Laboratory data

formula	heat of fusion (measured) [kJ/mol]
Co2SiO4 (olivine)	103
H2SO4(H2O)	19
AgI (β-cubic)	9.4
CdI2	15